[experimental] Rh (at 633 nm): refractive index = 2.16
[experimental] Na3Fe(SO4)3(H2O)3 (at 589 nm, ferrinatrite, in the basal plane): refractive index = 1.558
[experimental] Mg5Ca(CO3)(PO4)3(OH) (P-1, at 589 nm, heneuite, middle principal value): refractive index = 1.62
[experimental] Sr4KLiNb10O30 (at 633 nm, tetragonal, in the basal plane): refractive index = 2.3
[experimental] Ca3(PO4)2 (at 589 nm, β, in the basal plane): refractive index = 1.622
[experimental] K2FeCl4(H2O)2 (at 589 nm, douglasite, middle principal value): refractive index = 1.5
[experimental] Zn4Si2O7(OH)2(H2O) (at 589 nm, hemimorphite, least principal value): refractive index = 1.61
[experimental] Na2HAsO4(H2O)7 (at 671 nm, Li light, middle principal value): refractive index = 1.4623
[experimental] V (at 633 nm): refractive index = 2.35
[experimental] InP (extrapolated to infinite wavelength): refractive index = 3.1
[experimental] Ca3Si2O7(H2O)3 (at 589 nm, afwillite, greatest principal value): refractive index = 1.63
[experimental] (CaO)3(Al2O3)(CaCO3)(H2O)11 (at 589 nm, along c): refractive index = 1.532